Reported measurements

- ErMo6Se8 (Chevrel phase): superconducting temperature (experimental) 6 K
- CeCu2Si2 (tetragonal): superconducting temperature (experimental) 0.6 K
- Zn (transition midpoint, zero field, EPT-76 scale): superconducting temperature (experimental) 0.85 K
- Cu3.2Mo6S8 (Chevrel, sulphur content 8-y): superconducting temperature (experimental) 6.4 K
- Ag0.1In0.9Te: superconducting temperature (experimental) 1.9 K
- Ti0.4V0.6 (Im-3m, bcc): superconducting temperature (experimental) 7.3 K
- NbS2: superconducting temperature (experimental) 6.3 K
- Fe3Sc2Si5 (tP40 (Fe3Sc2Si5 type)): superconducting temperature (experimental) 4.5 K
- La1.90Sr0.10Cu0.99Mn0.01O4 (approximate onset, gradual transition): superconducting temperature (experimental) 18 K
- Ta34Nb33Hf8Zr14Ti11 (Im-3m, bcc): superconducting temperature (experimental) 7.3 K
- U (Cmcm, α, filamentary superconductivity): superconducting temperature (experimental) 0.8 K
- NbC (Fm-3m, B1 (NaCl), maximum reported, may be off-stoichiometric): superconducting temperature (experimental) 11 K
- YBa2Cu3O7 (film, zero resistance, epitaxial c-axis film on buffered Ni-alloy tape): superconducting temperature (experimental) 90 K
- Zr0.5Nb0.5C (Fm-3m, NaCl type): superconducting temperature (experimental) 5.9 K
- Ti0.7527Mo0.2473 (Im-3m, polycrystal, β, quenched from 1300 °C): superconducting temperature (experimental) 3.7 K
- Nb3Sn (Pm-3n, A15, before neutron irradiation): superconducting temperature (experimental) 18 K
- Pr1.85Ce0.15CuO4 (I4/mmm, T', onset, slightly oxygen deficient (O4-y)): superconducting temperature (experimental) 25 K
- KC8 (graphite intercalation compound): superconducting temperature (experimental) 0.13 K
- (Pb0.75Cu0.25)(Sr0.9Ca0.1)2(Y0.5Ca0.5)Cu2O7 (ceramic, 1212, as-sintered, nearly single-phase, oxygen content 7+delta): superconducting temperature (experimental) 60 K
- Nb3Ge (Pm-3n, A15, CVD deposit, unirradiated, transition midpoint): superconducting temperature (experimental) 20 K
- La1.85Sr0.15CuO4 (approximate, maximum over Sr content): superconducting temperature (experimental) 35 K
- Bi2Sr2Ca2Cu3O10 (approximate, nominal composition): superconducting temperature (experimental) 110 K
- Nb0.85Zr0.15 (bcc, approximate, near bcc phase boundary): superconducting temperature (experimental) 11 K
- Ti14Hf56Nb30: superconducting temperature (experimental) 5.6 K